formula	heat of adsorption (measured) [kJ/mol]
Pt (powder, Pt black, molecular adsorption, for N2)	18
Ta (initial heat of chemisorption, for O2)	886.4
Ta (polycrystal, low coverage, for CO2, 298 K)	750
Co3O4 (powder, isosteric, zero-coverage limit, catalyst powder surface, for CHCl3, 353 to 381.1 K)	41.06
C (graphite, monolayer binding energy on HOPG, for CH4)	11.5
Ag ((111) face, dissociative adsorption, Ag supported on alpha-Al2O3, desorption minus adsorption activation energy, for O2)	123
Fe ((110) face, bcc, initial or plateau value at low coverage, for H2)	109
Ni ((100) face, desorption energy from fit to surface lifetime, for Hg, 300 K)	115
SiO2 (quartz column surface in dry He+O2 stream, trace coverage, for UO2)	172
Fe2O3 (film, (0001) face, α, desorption energy, main chemisorbed styrene species, for C8H8)	73
Ni (metal-H bond energy, relative to free H atom, for H, 298 K)	266
Mo (film, polycrystalline film, for H2)	125
Ni ((110) face, for H2)	82
Au (for Tl)	270
Pd (polycrystal, low coverage, for O2, 298 K)	294
SiO2 (quartz column surface in dry He+O2 stream, trace coverage, for PuO4)	41
SiO2 (second-law, tracer amounts, for HTcO4)	52
Au (very low coverage, for Pb)	234
Pd ((100) face, initial heat, for CO)	163
Cr (chemisorption enthalpy, for C2H4)	427
Fe ((110) face, initial heat, low coverage, for CO)	96
Pt ((111) face, initial desorption energy, strongest binding state, for CO)	124
Pt ((111) face, initial heat, low coverage, for H2)	42
ZnO ((0001) face, zero coverage, molecular adsorption on polished and annealed surface, for CO)	50
Fe ((100) face, desorption energy, beta2 state, for H)	50
NaCl (second-law, tracer amounts, for SbCl5)	36
Ni ((111) face, initial heat, vanishing coverage, dissociative, for H2)	96.3
SiO2 (second-law, tracer amounts, for TaCl5)	66
W (polycrystal, molecular chemisorption, stronger of two states, for N2)	83
Nb (polycrystal, zero coverage limit, for CO2, 298 K)	626
MgO (for Ar)	8.4
W (chemisorption, for O2)	814.8